Experimental results

When In2O3 (indirect forbidden, optical absorption) is measured, the band gap is 2.62 eV.

Researchers measured CuInSe2 and found that its band gap is 1.05 eV.